Laboratory data

By experiment, one obtains for ZnO (bulk, experimental value) a band gap of 3.4 eV.
By experiment, one obtains for ZnSe (cubic, direct, 4.2 K) a band gap of 2.82 eV.
By experiment, one obtains for CdS (β) a band gap of 2.5 eV.
By experiment, one obtains for CdTe (F-43m, zincblende, direct, 300 K) a band gap of 1.48 eV.
By experiment, one obtains for AlSb (polycrystal, thermal gap, extrapolated to 0 K, 0 K) a band gap of 1.6 eV.
By experiment, one obtains for CuCrSnSe4 (cubic) a band gap of 0.5 eV.
Measurements on SiC (P63mc, 6H, excitonic gap, Eg minus exciton binding energy, 2 K) yield a band gap of 3.02 eV.
By experiment, one obtains for InP (0 K) a band gap of 1.41 eV.
By experiment, one obtains for KF (film, absorption shoulder assigned to onset of band-to-band transitions, optical absorption) a band gap of 10.9 eV.
Measurements on Pb5Sb4S11 (boulangerite, natural mineral) yield a band gap of 1.47 eV.
Measurements on GaAs (low-temperature grown) yield a band gap of 1.43 eV.
Measurements on InAs (direct) yield a band gap of 0.34 eV.